{"formula": "Cd2Ge2O6 (C2/c, diopside type)", "source": "experimental", "density [g/cm³]": 5.7}
{"formula": "MnSO4(H2O)7 (P21/c, mallardite, measured specific gravity, artificial material)", "source": "experimental", "density [g/cm³]": 1.8}
{"formula": "Pt0.68Rh0.32", "source": "experimental", "density [g/cm³]": 19}
{"formula": "Rh2O3 (powder, described as amorphous powder)", "source": "experimental", "density [g/cm³]": 8.2}
{"formula": "Cu (polycrystal, wire, specific gravity)", "source": "experimental", "density [g/cm³]": 8.9}
{"formula": "Zr (hexagonal, 293 K)", "source": "experimental", "density [g/cm³]": 6.5}
{"formula": "ZnCO3 (R-3c, smithsonite)", "source": "experimental", "density [g/cm³]": 4.3}
{"formula": "Mg3Si4O10(OH)2 (talc, calculated from X-ray cell)", "source": "experimental", "density [g/cm³]": 2.8}
{"formula": "BaSe", "source": "experimental", "density [g/cm³]": 5}
{"formula": "Sn (approximate average value, 277 K)", "source": "experimental", "density [g/cm³]": 7.3}
{"formula": "La2PdGe6 (C2/m, La2AlGe6 type, X-ray density)", "source": "experimental", "density [g/cm³]": 7.1}
{"formula": "HgI2 (Cmc21, β)", "source": "experimental", "density [g/cm³]": 6.1}
{"formula": "SiO2 (amorphous, vitreous silica, transparent Vitreosil fused silica)", "source": "experimental", "density [g/cm³]": 2.2}
{"formula": "HgS (cinnabar, natural, specific gravity)", "source": "experimental", "density [g/cm³]": 8.1}
{"formula": "K2Cd(CN)4 (298 K)", "source": "experimental", "density [g/cm³]": 1.8}
{"formula": "Al4.8Si1.2O9.6 (Pbam, mullite)", "source": "experimental", "density [g/cm³]": 3.1}
{"formula": "ZrSiO4 (zircon, natural mineral, about 2 wt% Hf)", "source": "experimental", "density [g/cm³]": 4.6}
{"formula": "SiO2 (α-tridymite, 298 K)", "source": "experimental", "density [g/cm³]": 2.3}
{"formula": "Bi4TeS2 (R-3m, joseite A, natural mineral)", "source": "experimental", "density [g/cm³]": 8.1}
{"formula": "Ag", "source": "experimental", "density [g/cm³]": 10}
{"formula": "Y2SiO5 (Ce-doped scintillator)", "source": "experimental", "density [g/cm³]": 4.5}
{"formula": "Pb5(CrO4)2(PO4)2(H2O) (P21/m, embreyite, calculated from unit cell)", "source": "experimental", "density [g/cm³]": 6.4}
{"formula": "CuMnO2 (C2/m, crednerite, calculated from X-ray cell)", "source": "experimental", "density [g/cm³]": 5.5}
{"formula": "Cd(CN)2 (298 K)", "source": "experimental", "density [g/cm³]": 2.2}